Measured properties

compound, source, unit cell
"NaBiO3 (R-3, powder, ilmenite)", measured, "a = 5.567 Å, c = 15.989 Å"
"Cs6C60 (powder, bcc)", measured, a = 11.79 Å
AgFe2S3 (argentopyrite), measured, "a = 6.64 Å, b = 11.47 Å, c = 6.45 Å"
"UAl3 (Pm-3m, Cu3Au type)", measured, a = 4.287 Å
CrTe, measured, a = 3.981 Å
"Na2CuGaF7 (monoclinic weberite type (Z = 8), 298 K)", measured, "a = 12.325 Å, b = 7.318 Å, c = 12.78 Å"
"MnCl2(H2O)4 (α, P21/n setting, 298 K)", measured, c = 6.15 Å
Ni6S5 (orthorhombic), measured, "a = 11.22 Å, b = 16.56 Å, c = 3.27 Å"
"CrVO4 (P42/mnm, rutile, high-pressure form synthesised at 60000 at, 750 C)", measured, "a = 4.551 Å, c = 2.884 Å"
"Na2ZrSi6O15(H2O)3 (elpidite, synthetic)", measured, "a = 7.297 Å, b = 14.302 Å, c = 7.032 Å"
Cs2LiScCl6 (12L (Cs2NaCrF6 type)), measured, "a = 7.3 Å, c = 36.01 Å"
"Pb0.95La0.05Zr0.54Ti0.46O3 (ceramic, tetragonal perovskite, doped 0.5 at% Nb2O5)", measured, "a = 4.088 Å, c = 4.159 Å"